Reported measurements

CaSiF6 (290.7 K) by measurement -> density 2.662 g/cm³